Measured properties

Q: What thermal conductivity has been measured for Ir (300 K)?
A: 145 W/(m K).

Task: give the experimental result for LaCrO3 (1000 K).
Answer: thermal conductivity 2.1 W/(m K)

Task: give the experimental result for LaB6.
Answer: thermal conductivity 45 W/(m K)

Q: What thermal conductivity has been measured for ZnO (ceramic, approximate, 1073 K)?
A: 5.3 W/(m K).

Q: What thermal conductivity has been measured for W (from heat flux at 100 K/cm gradient)?
A: 178 W/(m K).

Q: What thermal conductivity has been measured for Mo (bcc, 873 K)?
A: 117 W/(m K).

Task: give the experimental result for Sn (173 K).
Answer: thermal conductivity 75 W/(m K)

Task: give the experimental result for U (orthorhombic, 293 K).
Answer: thermal conductivity 29 W/(m K)

Q: What thermal conductivity has been measured for Ag3Tl2Mo15S19 (Chevrel phase, total, 800 K)?
A: 1.5 W/(m K).

Q: What thermal conductivity has been measured for Al2O3 (ceramic, >99% Al2O3, unirradiated, 1073 K)?
A: 10 W/(m K).

Task: give the experimental result for W (298 K).
Answer: thermal conductivity 168 W/(m K)

Q: What thermal conductivity has been measured for B4C?
A: 29 W/(m K).

Q: What thermal conductivity has been measured for Mg(NO3)2(H2O)6 (310 K)?
A: 0.61 W/(m K).

Q: What thermal conductivity has been measured for Cu0.581Ni0.419 (composition converted from weight %, 373.15 K)?
A: 26 W/(m K).

Task: give the experimental result for Al2O3 (film, CVD coating).
Answer: thermal conductivity 34 W/(m K)

Task: give the experimental result for Al (99.99%, 200 K).
Answer: thermal conductivity 240 W/(m K)

Q: What thermal conductivity has been measured for Sb2Te3 (rhombohedral, Pb doped, along c, 298 K)?
A: 2.4 W/(m K).

Task: give the experimental result for Tl9BiTe6 (lattice part, 300 K).
Answer: thermal conductivity 0.39 W/(m K)

Q: What thermal conductivity has been measured for SiC (ceramic, 298 K)?
A: 120 W/(m K).

Q: What thermal conductivity has been measured for Yb0.2Y1.8O3 (ceramic, 88 K)?
A: 11 W/(m K).

Q: What thermal conductivity has been measured for TaN (ε, hexagonal)?
A: 8.3 W/(m K).

Task: give the experimental result for Zr0.65Hf0.35Co0.65Pt0.35Sb0.65Sn0.35 (F-43m, half-Heusler, 298 K).
Answer: thermal conductivity 3 W/(m K)

Task: give the experimental result for CaSiO3 (wollastonite).
Answer: thermal conductivity 2.5 W/(m K)

Task: give the experimental result for SiC (350 K).
Answer: thermal conductivity 71 W/(m K)